Experimental results

Pb2Ru2O6.5 (powder, pyrochlore) by measurement -> unit cell a = 10.26 Å
Bi2Sr2Nb2.5Fe0.5O12 (I4/mmm) by measurement -> unit cell a = 3.91 Å
Mg2TiO4 (Fd-3m, powder, qandilite, 923 K) by measurement -> unit cell a = 8.49 Å
Na2ZnCl4(H2O)3 (P31m) by measurement -> unit cell a = 6.88 Å, c = 5.96 Å
LiAl(SiO3)2 (spodumene) by measurement -> unit cell a = 9.47 Å, b = 8.39 Å, c = 5.22 Å
NpP (Fm-3m, NaCl type) by measurement -> unit cell a = 5.61 Å
YFe11TiN (I4/mmm, ThMn12 type) by measurement -> unit cell a = 8.61 Å, c = 4.8 Å
Zr3Hg (Pm-3n, A15) by measurement -> unit cell a = 5.56 Å